Task: give the experimental result for NaCl (Fm-3m, rock salt, isothermal, 300 K).
Answer: bulk modulus 24 GPa

Q: What bulk modulus has been measured for Zn (298 K)?
A: 57 GPa.

Task: give the experimental result for Xe (solid, 77 K).
Answer: bulk modulus 2.8 GPa

Task: give the experimental result for Mg2SiO4 (Pnma, olivine, adiabatic, Hill average from single-crystal constants, 298 K).
Answer: bulk modulus 129 GPa

Task: give the experimental result for SrO.
Answer: bulk modulus 91 GPa

Q: What bulk modulus has been measured for Pd (Fm-3m, fcc, annealed, 298 K)?
A: 187 GPa.

Task: give the experimental result for Fe (hcp, high-pressure phase, zero-pressure value from equation-of-state fit, 298 K).
Answer: bulk modulus 174 GPa

Task: give the experimental result for Fe2O3 (R-3c, corundum type, K' fixed at 4, 300 K).
Answer: bulk modulus 225 GPa

Q: What bulk modulus has been measured for TmSe0.32Te0.68?
A: 37 GPa.

Q: What bulk modulus has been measured for Cu0.706Zn0.294 (polycrystal, 70-30 brass, nominal composition)?
A: 108 GPa.

Task: give the experimental result for Pb (cubic, from single-crystal elastic constants, 293 K).
Answer: bulk modulus 42 GPa

Task: give the experimental result for MgSiO3 (Pnma, bridgmanite, Birch-Murnaghan fit, K0' = 3.8).
Answer: bulk modulus 256 GPa